For BAs, the gap is 1.82 eV.

What is the gap of NbSiAs? It has none, as it is a metal.